Values from experiment

Fe0.935V0.065 (α, 6 wt% V) by measurement -> resistivity 35 μΩ cm
Sb (300 K) by measurement -> resistivity 38.5 μΩ cm